Experimental results

[measured] Ni0.779Fe0.149Cu0.047Mo0.025 (polycrystal, annealed): Vickers hardness = 110 kgf/mm²
[measured] ZrB2 (HV0.2, 0.2 kgf load): Vickers hardness = 2200 kgf/mm²
[measured] NaClO3 (literature value): Vickers hardness = 118 kgf/mm²
[measured] Ti (polycrystal, commercial purity Grade 2, annealed at 710 C, undeformed, 298 K): Vickers hardness = 140 kgf/mm²
[measured] CuCoFeNiTi0.4 (fcc): Vickers hardness = 389.2 kgf/mm²
[measured] WC ((1-101) face, hexagonal): Vickers hardness = 1060 kgf/mm²
[measured] Cu2S (chalcocite, mean value): Vickers hardness = 74 kgf/mm²
[measured] TiN (film, 2 um evaporated coating on steel): Vickers hardness = 2000 kgf/mm²
[measured] Si3N4 (ceramic, pressureless sintered): Vickers hardness = 1500 kgf/mm²
[measured] Cu (soft condition): Vickers hardness = 50 kgf/mm²
[measured] Mg24Y5 (second-phase crystals in Mg alloy, 523 K): Vickers hardness = 196 kgf/mm²
[measured] Re: Vickers hardness = 200 kgf/mm²
[measured] LiTaO3: Vickers hardness = 766 kgf/mm²
[measured] Mo0.9929Pt0.0071 (411 K): Vickers hardness = 227 kgf/mm²
[measured] Au (wire-bonding ball, 1 g load): Vickers hardness = 40 kgf/mm²
[measured] B4C: Vickers hardness = 2800 kgf/mm²
[measured] Fe (100 g load, average, natural mineral): Vickers hardness = 158 kgf/mm²
[measured] Os (hcp, annealed, typical value, 298 K): Vickers hardness = 500 kgf/mm²
[measured] Ge25Se75 (amorphous): Vickers hardness = 146 kgf/mm²
[measured] Nb0.8Ta0.2 (polycrystal, HV 0.2, sintered, cross-rolled to 0.25 mm, annealed 1170 °C 35 min): Vickers hardness = 104 kgf/mm²
[measured] MgZn (573 K): Vickers hardness = 21 kgf/mm²
[measured] FeB (orthorhombic, microhardness): Vickers hardness = 1900 kgf/mm²
[measured] Ni (polycrystal, electrolytic, cold rolled then annealed at 550 C, 298 K): Vickers hardness = 70 kgf/mm²
[measured] Si: Vickers hardness = 800 kgf/mm²